Cu3P (298 K) by measurement -> formation enthalpy -152.3 kJ/mol
GaP (F-43m, zincblende, 298 K) by measurement -> formation enthalpy -100.2 kJ/mol
C (Fd-3m, diamond, 298.15 K) by measurement -> formation enthalpy 1.897 kJ/mol
(NH4)2SO4 (mascagnite) by measurement -> formation enthalpy -1180.8 kJ/mol
ZnTe (F-43m, zincblende (B3), 298 K) by measurement -> formation enthalpy -120 kJ/mol
InBr3 (298.15 K) by measurement -> formation enthalpy -428.9 kJ/mol
MnS2 (298 K) by measurement -> formation enthalpy -223.8 kJ/mol
Fe0.95O (298 K) by measurement -> formation enthalpy -264.4 kJ/mol